Reported measurements

LiTaO3 (R3c) | measured | density 7.4564 g/cm³
BaTiSi3O9 (benitoite) | measured | density 3.67 g/cm³
KClO3 (298 K) | measured | density 2.3 g/cm³
LiBr (given as specific gravity, 298 K) | measured | density 3.464 g/cm³